{"formula": "(NH4)2Co(SO4)2(H2O)6 (monoclinic)", "source": "experimental", "density [g/cm³]": 1.9}
{"formula": "CuI (solid at melting point, 875 K)", "source": "experimental", "density [g/cm³]": 5.36}
{"formula": "PbCl(OH) (C2/m, paralaurionite, calculated from lattice constants)", "source": "experimental", "density [g/cm³]": 6.28}
{"formula": "YLaPbSi2S8 (trigonal, calculated from X-ray cell)", "source": "experimental", "density [g/cm³]": 4.054}
{"formula": "ZnSe (F-43m, zincblende)", "source": "experimental", "density [g/cm³]": 5.26}
{"formula": "MgSiF6(H2O)6", "source": "experimental", "density [g/cm³]": 1.79}
{"formula": "CuFe2S3 (cubanite, 293 K)", "source": "experimental", "density [g/cm³]": 4.028}
{"formula": "KFe2S3 (Cmcm, rasvumite, from X-ray cell)", "source": "experimental", "density [g/cm³]": 3.04}
{"formula": "WO2.98 (monoclinic, directly measured density)", "source": "experimental", "density [g/cm³]": 7.2}
{"formula": "EuSi2", "source": "experimental", "density [g/cm³]": 5.52}
{"formula": "Fe2SiO4 (γ, 298 K)", "source": "experimental", "density [g/cm³]": 4.848}
{"formula": "FeSi2 (tetragonal)", "source": "experimental", "density [g/cm³]": 4.54}
{"formula": "EuS (cubic crystals, 298 K)", "source": "experimental", "density [g/cm³]": 5.7}
{"formula": "ZrS2 (P-3m1)", "source": "experimental", "density [g/cm³]": 3.78}
{"formula": "UAl2", "source": "experimental", "density [g/cm³]": 8.26}
{"formula": "Mg3Al2(SiO4)3 (Ia-3d, pyrope (garnet), calculated from unit cell, given as specific gravity)", "source": "experimental", "density [g/cm³]": 3.582}